Cd0.9TaS2 (metal-intercalated, pure phase) | lab-measured | unit cell a = 3.311 Å, c = 17.44 Å
BiSeI (SbSI type) | lab-measured | unit cell a = 8.71 Å, b = 4.19 Å, c = 10.45 Å
XeF6 (III (monoclinic), P21/b setting, alpha is the monoclinic angle) | lab-measured | unit cell a = 16.8 Å, b = 23.93 Å, c = 16.95 Å
YPO4 (I41/amd, xenotime) | lab-measured | unit cell a = 6.878 Å, c = 6.036 Å
HgGa2Te4 (F-43m, α) | lab-measured | unit cell a = 6.002 Å
Al6(BO3)5F3 (P63/m, jeremejevite) | lab-measured | unit cell a = 8.558 Å, c = 8.183 Å
Mn (gamma, face-centred tetragonal cell, c/a = 0.934) | lab-measured | unit cell a = 3.767 Å
MnS2 (cubic) | lab-measured | unit cell a = 6.109 Å
Ni75.63Al23.62B0.75 (Pm-3m, powder, L1_2, annealed, 298 K) | lab-measured | unit cell a = 3.578 Å
Pb(Zr0.52Ti0.48)O3 (R3m, powder, rhombohedral, nominal composition, hexagonal axes, coexisting with tetragonal phase, 298 K) | lab-measured | unit cell a = 5.751 Å, c = 14.126 Å
Al2O3 (Fd-3m, γ, defect spinel) | lab-measured | unit cell a = 7.905 Å
LiF (Fm-3m, sodium chloride structure, 298 K) | lab-measured | unit cell a = 4.02 Å
ErMn2O5 (298 K) | lab-measured | unit cell a = 7.24 Å, b = 8.4 Å, c = 5.66 Å
Nb0.6Re0.4 (solid solution) | lab-measured | unit cell a = 3.2 Å
GdCr3S6 (orthorhombic) | lab-measured | unit cell c = 10.6 Å
ThS2 (powder, PbCl2 type) | lab-measured | unit cell c = 8.617 Å
AgCd (P63/mmc, β1 (A3), stable 230-440 °C) | lab-measured | unit cell a = 3.007 Å, c = 4.852 Å
Fe2La2S5 | lab-measured | unit cell a = 3.997 Å, b = 16.485 Å, c = 11.394 Å
MnWO4 (huebnerite, 298 K) | lab-measured | unit cell a = 4.83 Å, b = 5.76 Å, c = 4.994 Å
Ca(Dy0.5Ta0.5)O3 (perovskite, monoclinic) | lab-measured | unit cell a = 4.03 Å, b = 4.03 Å, c = 4.03 Å
Sr2SnSe5 (orthorhombic) | lab-measured | unit cell a = 12.057 Å, b = 16.583 Å, c = 8.639 Å
CsCrO3F (I41/a, scheelite) | lab-measured | unit cell a = 5.72 Å, c = 14.5 Å
La0.85Ba0.15Fe0.1Mn0.9O3 (R-3c, powder, rhombohedral perovskite) | lab-measured | unit cell a = 5.556 Å, c = 13.465 Å
LiIn (Fd-3m, NaTl type, 300 K) | lab-measured | unit cell a = 6.792 Å